Reported measurements

By experiment, one obtains for Al (fibre) a thermal conductivity of 209.4 W/(m K).

Measurements on Al2O3 (ceramic, approximate value) yield a thermal conductivity of 34 W/(m K).

Measurements on SiO2 (quartz, laboratory mineral value) yield a thermal conductivity of 7.8 W/(m K).

By experiment, one obtains for BeO (ceramic, commercial substrate ceramic, 99.5 wt% BeO) a thermal conductivity of 260 W/(m K).

Measurements on ThS (corrected to 100% density, 573 K) yield a thermal conductivity of 35.9 W/(m K).

Measurements on SiC (high-purity CVD, unirradiated, 298 K) yield a thermal conductivity of 370 W/(m K).

By experiment, one obtains for S (rhombic, 273 K) a thermal conductivity of 0.303 W/(m K).

By experiment, one obtains for Pd (83 K) a thermal conductivity of 76.758 W/(m K).

Measurements on SiC (ceramic, pressed and sintered, 200 K) yield a thermal conductivity of 36 W/(m K).

Measurements on InP (F-43m, 800 K) yield a thermal conductivity of 17 W/(m K).

By experiment, one obtains for Pb0.357In0.643 (50 wt% In alloy, 358 K) a thermal conductivity of 22 W/(m K).

By experiment, one obtains for Cu0.6Ni0.4 (273 K) a thermal conductivity of 21.5 W/(m K).